Reported measurements

## TeBr4 (monoclinic)
Lab-measured results
monoclinic angle β: 116.6 °